compound & method & bond length [Å] \\
\hline
BeBr2 (for Be-Br) & experiment & 2.185 \\
InMo4O6 (for In-In) & experiment & 2.863 \\
NaH2AsO4(H2O) (deuterated, As to non-hydroxyl O, longer bond, for As-O) & experiment & 1.696 \\
YBa2Cu3O7 (orthorhombic, chain Cu to bridging O, shortest Cu-O, average of several refinements, for Cu-O) & experiment & 1.831 \\
Mg3Al2Si3O12 (Ia-3d, pyrope garnet, shorter of two distances, 8-fold site, for Mg-O) & experiment & 2.197 \\
LiAlSiO4 (β-eucryptite, mean, tetrahedral Si2 site, for Si-O) & experiment & 1.594 \\
NaRbS (P4/nmm, PbFCl type, for Rb-S) & experiment & 3.354 \\
NH4SO3F (Pnma, partial O/F disorder, no thermal-motion correction, for S-F) & experiment & 1.502 \\